## Tl
Lab-measured results
melting point: 577 K

## (NH3OH)2SO4
Lab-measured results
melting point: 443.15 K

## NbSi2 (P6222, C40)
Lab-measured results
melting point: 2213 K

## Tl2O (hexagonal)
Lab-measured results
melting point: 852 K

## SiBr4 (II (birefringent))
Lab-measured results
melting point: 275.6 K

## Se
Lab-measured results
melting point: 495.5 K

## MgSiO3 (protoenstatite)
Lab-measured results
melting point: 1840 K

## ZnO (P63mc, wurtzite)
Lab-measured results
melting point: 2242 K